compound	bulk modulus (lab-measured) [GPa]
Tb (polycrystal, 298 K)	39
Ag (298 K)	100.3
Ag2Al2Si3O10(H2O)2 (powder, natrolite, before CH4 insertion, CH4 pressure medium, B' fixed at 4)	55
Ti2O3 (adiabatic)	207.6